- Ni0.514Co0.486 (for Ni, 1172 to 1465 K): activation energy of diffusion (measured) 60.6 kcal/mol
- Al (chemical diffusion, 0-0.002 at.% Na, for Na, 823 to 923 K): activation energy of diffusion (measured) 32 kcal/mol
- U (Im-3m, γ, for Mn, 1053 to 1353 K): activation energy of diffusion (measured) 13.9 kcal/mol
- Cu0.754Pt0.246 (for Pt, 1219 to 1367 K): activation energy of diffusion (measured) 51.4 kcal/mol
- Cu (Fm-3m, fcc, slightly curved Arrhenius plot, for Cu): activation energy of diffusion (measured) 49.6 kcal/mol
- Co0.891Ni0.109 (for Ni, 1417 to 1570 K): activation energy of diffusion (measured) 62.7 kcal/mol
- Fe0.9165Si0.0835 (for Si): activation energy of diffusion (measured) 51.43 kcal/mol
- Nb (interdiffusion, for Mo, 2073 to 2438 K): activation energy of diffusion (measured) 132 kcal/mol
- ThO2 (polycrystal, for O): activation energy of diffusion (measured) 65.8 kcal/mol
- Ti (polycrystal, beta, for Zr, 1193 to 1773 K): activation energy of diffusion (measured) 35.4 kcal/mol
- V (polycrystal, for P, 1473 to 1723 K): activation energy of diffusion (measured) 49.8 kcal/mol
- Mg2SiO4 (Pnma, forsterite, tracer diffusivity, no anisotropy within error, for Si, 1573 to 1973 K): activation energy of diffusion (measured) 90 kcal/mol
- UO2 (ceramic, sintered pellets, 97.4% dense, for Kr): activation energy of diffusion (measured) 59 kcal/mol
- TiO2 (P42/mnm, rutile, for Ti): activation energy of diffusion (measured) 61.4 kcal/mol
- Zr (polycrystal, for Zr, 1173 to 1473 K): activation energy of diffusion (measured) 25.2 kcal/mol
- Nb0.631Zr0.369 (for Nb): activation energy of diffusion (measured) 79 kcal/mol
- Fe (Im-3m, α, δ, ferromagnetic state, for Ni, 873 to 953 K): activation energy of diffusion (measured) 58.7 kcal/mol
- Co2SiO4 (for Si, 1473 to 1573 K): activation energy of diffusion (measured) 79.4 kcal/mol
- Ti (Im-3m, polycrystal, β, lower-energy term of two listed, for Nb, 1273 to 1873 K): activation energy of diffusion (measured) 39.3 kcal/mol
- Al2Fe (polycrystal, for Al, 793 to 903 K): activation energy of diffusion (measured) 55.5 kcal/mol
- Nb (intrinsic diffusion coefficient, for V, 1677 to 2023 K): activation energy of diffusion (measured) 96.8 kcal/mol
- Fe (Fm-3m, γ (fcc), self-diffusion, pure Fe, for Fe): activation energy of diffusion (measured) 67.9 kcal/mol
- Sn (tetragonal, for Ag, in the basal plane): activation energy of diffusion (measured) 18.4 kcal/mol
- Cu0.96Al0.04 (for Al, 973 to 1173 K): activation energy of diffusion (measured) 37.7 kcal/mol